compound & method & static permittivity \\
\hline
BaZrO3 (cubic perovskite) & experiment & 43 \\
ZnMnW2O8 (ceramic, at microwave frequency) & experiment & 13.7 \\
Al2O3 (ceramic, 99.5% pure) & experiment & 9.8 \\
GaN (300 K) & experiment & 9 \\
AgBr (91 K) & experiment & 11.5 \\
TiO2 (film, Al-doped) & experiment & 47 \\
Ca(Nd0.5Ta0.5)O3 (ceramic, at 9.7 GHz) & experiment & 20 \\
CaTi0.4Mg0.2Nb0.4O3 (ceramic, at 6.7 GHz) & experiment & 54 \\
BiFeO3 (at 9.4 GHz, 300 K) & experiment & 40 \\
PbSe (298 K) & experiment & 280 \\
PbZrO3 (ceramic, 473 K) & experiment & 222 \\
La3Ga5.5Nb0.5O14 (langanite, along c) & experiment & 79.34 \\